Researchers measured Ca10.5(SiO4)2(PO4)3(SO4)F2 (hexagonal) and found that its unit cell is a = 9.4 Å, c = 6.81 Å.
Researchers measured Ti8C5 (trigonal ordered) and found that its unit cell is a = 6.115 Å, c = 14.9 Å.
When Nd1.1FeCo3B4 ((Fe,Co)-B sublattice subcell of composite structure, 298 K) is measured, the unit cell is c = 3.82 Å.
When YbPtBi (F-43m, half-Heusler) is measured, the unit cell is a = 6.591 Å.
Researchers measured Na2Ni8(CO3)6(OH)6(H2O)6 (P63, kambaldaite) and found that its unit cell is a = 10.34 Å, c = 6.097 Å.
Researchers measured CaRuO3 (distorted perovskite) and found that its unit cell is a = 5.524 Å, b = 7.649 Å, c = 5.354 Å.
When Cd0.9In0.1V0.1Cr1.9S4 (Fd-3m, spinel) is measured, the unit cell is a = 10.259 Å.
Researchers measured Ce (β hcp, 298 K) and found that its unit cell is a = 3.65 Å.
Researchers measured K2Mn2(SO4)3 (phase II, orthorhombic, 188.15 K) and found that its unit cell is a = 10.082 Å, b = 10.103 Å, c = 10.039 Å.
Researchers measured CO2 (Pa-3, dry ice, cubic, 150 K) and found that its unit cell is a = 5.624 Å.
When LuFeO3 (orthorhombic perovskite (GdFeO3 type)) is measured, the unit cell is a = 5.547 Å, b = 7.565 Å, c = 5.213 Å.
When Cu2FeGeS4 (I-42m, stannite, 300 K) is measured, the unit cell is a = 5.33 Å, c = 10.528 Å.
Researchers measured UBi (Fm-3m, NaCl type) and found that its unit cell is a = 6.377 Å.
When NpH2.30 (cubic, 300 K) is measured, the unit cell is a = 5.349 Å.
When TaSe2 (β, CdCl2 type) is measured, the unit cell is a = 3.428 Å.
Researchers measured Nd2Te5 (Nd2Te5 type) and found that its unit cell is b = 44 Å.
When PdSe (P42/m, B34, PdS type) is measured, the unit cell is c = 6.918 Å.
When Tl3Ir(NO2)6 (J2_1 or related) is measured, the unit cell is a = 10.75 Å.
Researchers measured CuTiF6 (R-3, LiSbF6 type) and found that its unit cell is a = 5.27 Å.
Researchers measured BiCoO3 (P4mm, tetragonal perovskite, above the Néel temperature) and found that its unit cell is a = 3.729 Å, c = 4.724 Å.
Researchers measured Sr(Zn0.33Nb0.67)O3 (hexagonal ordered Ba(Sr0.33Ta0.67)O3 type) and found that its unit cell is a = 5.66 Å, c = 6.95 Å.
When NaYbS2 (R-3m, α-NaFeO2 type) is measured, the unit cell is a = 3.902 Å, c = 19.91 Å.
Researchers measured Nb2O5 and found that its unit cell is a = 20.381 Å, c = 19.368 Å.
Researchers measured Mg3Si4O10(OH)2 (talc) and found that its unit cell is a = 5.29 Å, b = 9.18 Å, c = 9.5 Å.